Values from experiment

composition & method & bulk modulus [GPa] \\
\hline
IrSb3 (Im-3, skutterudite) & experiment & 105 \\